Measured properties

- Mo0.9636Os0.0364 (300 K): Vickers hardness (measured) 307 kgf/mm²
- TaC: Vickers hardness (measured) 1950 kgf/mm²
- CrN (film, hard coating 3-15 um thick): Vickers hardness (measured) 2000 kgf/mm²
- AlN (ceramic, conventionally sintered bulk, 298 K): Vickers hardness (measured) 1180 kgf/mm²